Values from experiment

ZnSe (cubic, 298 K) | experimental | piezoelectric coefficient d14 1.1 pC/N
NaBrO3 (423 K) | experimental | piezoelectric coefficient d14 4.1 pC/N
Bi12SiO20 (I23, sillenite) | experimental | piezoelectric coefficient d14 40 pC/N
SiO2 (α-quartz, right-handed quartz) | experimental | piezoelectric coefficient d14 -0.67 pC/N